composition, source, refractive index
"SrF2 (high-frequency electronic limit, n infinity)", lab-measured, 1.4316
Al(OH)3 (powder), lab-measured, 1.57